formula & method & unit cell \\
\hline
Ca1.75Sr1.5Cu0.75PtO6 (R-3c, Sr4PtO6 type, twinned crystal) & experiment & a = 9.442 Å, c = 11.125 Å \\
Rb5Zr4F21 & experiment & a = 11.52 Å, b = 11.222 Å, c = 7.868 Å \\
Pb4AgSb5S12 (fizelyite) & experiment & a = 13.19 Å, b = 19.27 Å \\
Dy (hex) & experiment & a = 3.59 Å \\
Er0.4Pr1.6Co13Mn4 (R-3m, Th2Zn17 type) & experiment & a = 8.468 Å, c = 12.418 Å \\
CaAl2O4 (monoclinic) & experiment & a = 8.697 Å, b = 8.092 Å, c = 15.208 Å \\
H3BO3 (sassolite, triclinic, 298 K) & experiment & a = 7.039 Å, b = 7.053 Å, c = 6.578 Å \\
CaZn13 (Fm-3c, D2_3) & experiment & a = 12.185 Å \\